Measured properties

formula	Frenkel pair formation energy (experimental) [eV]
AgBr (for Ag)	1.13
SrF2 (Fm-3m, fluorite, for F)	2.7
AgCl (Fm-3m, NaCl type, for Ag)	1.44
CaF2 (older measurement, different temperature range, for F)	2.82
AgCl	1.44
Fe (α, after electron irradiation, from stored energy per resistivity recovery, for Fe)	6.6
SrF2 (for F)	2.5
PbF2 (Fm-3m, β, anion Frenkel pair, for F)	1
CaF2 (Fm-3m, fluorite, anion Frenkel pair enthalpy, for F)	2.7
SrF2 (Fm-3m, fluorite, for F)	2.58
AgBr	1.2
AgBr (formation enthalpy, cation Frenkel pair, for Ag)	1.163
ZnSb (assuming all carrier changes come from Frenkel defects, for Zn)	0.5